Reported measurements

PbSe (cubic, low-frequency limit) was studied experimentally, and its static permittivity equals 206.